[experimental] Pb(Mg0.33333Nb0.66667)O3 (film, film on substrate, under 70 kV/cm bias, along [111], 298 K): piezoelectric coefficient d33 = 65 pC/N
[experimental] Na0.395K0.1Bi0.505Ti0.995Fe0.005O3 (ceramic, poled ceramic, 298 K): piezoelectric coefficient d33 = 150 pC/N
[experimental] Sr0.07K0.45Bi0.47TiO3 (ceramic, perovskite, 298 K): piezoelectric coefficient d33 = 110 pC/N
[experimental] Pb3MgNb2O9 (ceramic, perovskite, sintered, 94-96% dense): piezoelectric coefficient d33 = 50 pC/N
[experimental] K0.5Na0.5NbO3 (doped with 0.5% Sr): piezoelectric coefficient d33 = 90 pC/N
[experimental] PbNb2O6: piezoelectric coefficient d33 = 75 pC/N
[experimental] BaTiO3 (ceramic, poled, typical value): piezoelectric coefficient d33 = 190 pC/N
[experimental] (Bi0.5Na0.5)0.94Ba0.06TiO3 (ceramic, Ce-doped): piezoelectric coefficient d33 = 120 pC/N
[experimental] Pb(Mg0.3333Nb0.6667)0.7Ti0.3O3 (poled along plate thickness, (100) plate, along [100]): piezoelectric coefficient d33 = 1810 pC/N
[experimental] (Pb0.85Nd0.10)(Ti0.99Mn0.01)O3 (ceramic, perovskite, poled ceramic, 298 K): piezoelectric coefficient d33 = 56.8 pC/N
[experimental] PbMg0.2367Nb0.4733Ti0.29O3 (ceramic, undoped): piezoelectric coefficient d33 = 127 pC/N
[experimental] K0.5Na0.5NbO3 (ceramic, 94.4% dense): piezoelectric coefficient d33 = 80 pC/N
[experimental] (K0.485Na0.485Li0.03)(Nb0.80Ta0.20)O3 (ceramic, tetragonal perovskite, untextured): piezoelectric coefficient d33 = 230 pC/N
[experimental] Na0.5Bi0.5TiO3 (ceramic, rhombohedral perovskite): piezoelectric coefficient d33 = 64 pC/N
[experimental] LiTaO3: piezoelectric coefficient d33 = 5.7 pC/N
[experimental] Bi4Ti2.985(Cu0.3333Nb0.6667)0.015O12 (ceramic, 298 K): piezoelectric coefficient d33 = 38 pC/N
[experimental] PbNb2O6 (ceramic, orthorhombic K-tungsten bronze, poled): piezoelectric coefficient d33 = 85 pC/N
[experimental] Bi0.875Sm0.125FeO3 (tetragonal): piezoelectric coefficient d33 = 29 pC/N
[experimental] PbIn0.18Mg0.1Nb0.38Ti0.34O3 (ceramic, textured, F001 95%, along [001]): piezoelectric coefficient d33 = 780 pC/N
[experimental] Pb0.5Bi0.5Ti0.5Sc0.15Fe0.35O3 (ceramic): piezoelectric coefficient d33 = 172 pC/N
[experimental] K0.5Na0.5NbO3 (ceramic, atmosphere sintered, 97.56% dense): piezoelectric coefficient d33 = 120 pC/N
[experimental] LiNbO3 (R3c): piezoelectric coefficient d33 = 6 pC/N
[experimental] Ba(Ti0.96Sn0.04)O3 (ceramic, Y2O3-doped, maximum over doping level): piezoelectric coefficient d33 = 454 pC/N
[experimental] Na0.45K0.025Bi0.475Ba0.05TiO3 (ceramic): piezoelectric coefficient d33 = 213 pC/N